CeNi2B2C (I4/mmm, 298 K) | measured | unit cell c = 10.251 Å
Fe2AlB2 (Mn2AlB2 type) | measured | unit cell b = 11.034 Å